Laboratory data

Experiments find that NiSO4(H2O)7 (orthorhombic, 298 K) has an elastic constant C33 of 33.5 GPa.
Experiments find that Sn (I41/amd, white tin) has an elastic constant C33 of 96.65 GPa.
Experiments find that Te (295 K) has an elastic constant C33 of 72.2 GPa.
Experiment gives KH2PO4 (tetragonal, 293 K) an elastic constant C33 of 56.2 GPa.
Experiments find that Ti (hexagonal, 1073 K) has an elastic constant C33 of 152.9 GPa.
Experiment gives HIO3 (α) an elastic constant C33 of 42.9 GPa.
Experiments find that KH2PO4 (tetragonal) has an elastic constant C33 of 57 GPa.
Experiment gives Tb (300 K) an elastic constant C33 of 74.39 GPa.
Experiments find that SbSI (paraelectric (phase I), constant electric displacement, 295 K) has an elastic constant C33 of 49.5 GPa.
Experiment gives CaMgSiO4 (monticellite (olivine), 298 K) an elastic constant C33 of 184 GPa.
Experiments find that Co (P63/mmc, α (hcp), adiabatic, 298 K) has an elastic constant C33 of 357.4 GPa.
Experiments find that KH2PO4 (293 K) has an elastic constant C33 of 55.6 GPa.
Experiment gives CsC24 (stage 2, 298 K) an elastic constant C33 of 31 GPa.
Experiments find that Mg (hexagonal) has an elastic constant C33 of 59.4 GPa.
Experiments find that CaCO3 (calcite, 298 K) has an elastic constant C33 of 84 GPa.
Experiments find that U (orthorhombic, adiabatic, 298 K) has an elastic constant C33 of 267.1 GPa.
Experiments find that CaWO4 (tetragonal, 298 K) has an elastic constant C33 of 127 GPa.
Experiments find that LuNi2B2C (77 K) has an elastic constant C33 of 306.3 GPa.
Experiment gives KH2PO4 (293 K) an elastic constant C33 of 56.2 GPa.
Experiment gives Hg (rhombohedral, adiabatic, 83 K) an elastic constant C33 of 50.5 GPa.
Experiment gives NH4H2AsO4 (I-42d, 293 K) an elastic constant C33 of 29.56 GPa.
Experiments find that Ho (hexagonal, 298 K) has an elastic constant C33 of 79.6 GPa.
Experiments find that H2O (ice, 150 K) has an elastic constant C33 of 16.25 GPa.
Experiment gives Co2SiO4 (400 K) an elastic constant C33 of 230.7 GPa.